Reported measurements

## Mo0.33Re0.33Ru0.33 (P63/mmc, hcp)
Measured results
superconducting temperature: 9.1 K